Experimental results

Experiments find that FeOOH (lepidocrocite, 100 g load, average, natural mineral) has a Vickers hardness of 402 kgf/mm².
Experiments find that PuGe2 (I41/amd, ThSi2 type) has a Vickers hardness of 450 kgf/mm².
Experiment gives U (P42/mnm, β, 950 K) a Vickers hardness of 30 kgf/mm².
Experiments find that Mg (polycrystal, powder metallurgy, sintered, 60 um grains, 0.08% porosity) has a Vickers hardness of 37 kgf/mm².
Experiment gives Pd9Te4 (P21/c, telluropalladinite, 15 g load, average on a second grain) a Vickers hardness of 302 kgf/mm².
Experiment gives Al0.512Ni0.487Nb0.001 (Pm-3m, polycrystal, B2, grains in two-phase alloy) a Vickers hardness of 270 kgf/mm².
Experiments find that U2Ti4O12(OH)2 (orthobrannerite, metamict natural mineral, 100 g load) has a Vickers hardness of 525 kgf/mm².
Experiment gives PbTe (load-corrected true hardness) a Vickers hardness of 41 kgf/mm².
Experiment gives Cu3SbS4 (famatinite, natural mineral, 100 g load) a Vickers hardness of 363 kgf/mm².
Experiments find that Cu (film, electrodeposited on Cu, DC 10 mA/cm2) has a Vickers hardness of 100 kgf/mm².
Experiments find that TiB2 has a Vickers hardness of 3300 kgf/mm².
Experiment gives Os (P63/mmc, hcp, as-cast) a Vickers hardness of 800 kgf/mm².
Experiments find that Pt0.826Rh0.174 (polycrystal, annealed, typical value, composition converted from wt%) has a Vickers hardness of 90 kgf/mm².
Experiments find that Nb (Im-3m, polycrystal, bcc, commercial sheet, fully annealed) has a Vickers hardness of 84 kgf/mm².
Experiment gives Pt0.908Ru0.092 (annealed, composition converted from wt%) a Vickers hardness of 130 kgf/mm².
Experiment gives Os (polycrystal, annealed, commercial purity) a Vickers hardness of 400 kgf/mm².